Measured properties

compound	optical gap (experimental) [eV]
As2Se3 (amorphous, optical absorption, 300 K)	1.6
ZrS2 (edge at absorption coefficient 1.5e3 cm-1, optical absorption)	1.94